When Mg5Tl2 is measured, the melting point is 413 °C.
When Hg2GeSe4 (incongruent) is measured, the melting point is 620 °C.
Researchers measured Bi4Ge3O12 and found that its melting point is 1040 °C.
When PrMg3 is measured, the melting point is 798 °C.
When YbCl2 (Pbca, SrI2 type) is measured, the melting point is 702 °C.
When K0.4Na1.6SO4 (solid solution at melting minimum) is measured, the melting point is 830 °C.
When Nb3Al (melts with decomposition) is measured, the melting point is 2040 °C.
Researchers measured V3B2 (P4/mbm, U3Si2 type, approximate) and found that its melting point is 1900 °C.
When Pt0.761Ru0.239 (solidus) is measured, the melting point is 1840 °C.
Researchers measured Ni and found that its melting point is 1460 °C.
When Bi (R-3m, A7) is measured, the melting point is 271 °C.
When GeAs2Te4 (trigonal, incongruent) is measured, the melting point is 418 °C.
When Sc2Si2O7 (Ce-doped) is measured, the melting point is 1860 °C.
When MgY2S4 (solidus temperature, monoclinic) is measured, the melting point is 1600 °C.
When BaF2 (Fm-3m, fluorite) is measured, the melting point is 1360 °C.
When CoF2 is measured, the melting point is 1200 °C.
When TiN (face-centred cubic) is measured, the melting point is 2950 °C.
Researchers measured Pb2P2S6 (congruent) and found that its melting point is 920 °C.
Researchers measured BaH2 (approximate) and found that its melting point is 1200 °C.
Researchers measured LiH (Fm-3m, rock salt) and found that its melting point is 692 °C.
When Na7Hg8 (melts with decomposition) is measured, the melting point is 222 °C.
Researchers measured PbBi2S4 (incongruent) and found that its melting point is 750 °C.
Researchers measured HIO3 (P212121) and found that its melting point is 110 °C.
Researchers measured Cu2PbSiS4 (incongruent) and found that its melting point is 689 °C.